Measured properties

Experiment gives Au (calorimetric, 0 to 4.5 K) a Debye temperature of 165 K.
Experiments find that Bi (rhombohedral, derived from measured isothermal elastic constants, elastic) has a Debye temperature of 128 K.
Experiment gives ZnS (α) a Debye temperature of 351 K.
Experiments find that TiB2 has a Debye temperature of 1100 K.
Experiment gives Au (from low-temperature heat capacity, calorimetric) a Debye temperature of 173 K.
Experiment gives Ti0.6490Nb0.3435Mn0.0075 (Im-3m, bcc, beta-annealed and quenched, calorimetric) a Debye temperature of 223 K.
Experiment gives Bi (polycrystal, from room-temperature elastic constants, elastic, 298 K) a Debye temperature of 111 K.
Experiments find that ZrNi2Ga (Fm-3m, Heusler, calorimetric) has a Debye temperature of 300 K.